Measured properties

composition	density (lab-measured) [g/cm³]
B4C (natural boron isotopes)	2.52
Ca3Fe2(SiO4)3 (garnet (demantoid))	3.85
Mg2SiO4 (forsterite (olivine))	3.222
NaCl (rock salt)	2.165
NaMg2CrSi3O10 (krinovite)	3.38
Ca3GaAs3 (orthorhombic, calculated from X-ray cell)	4.02
BPO4 (high-pressure trigonal, quartz form, experimental density)	3.05
SiO2 (amorphous, film, plasma-deposited, average, contains 2-9 at.% H)	2.29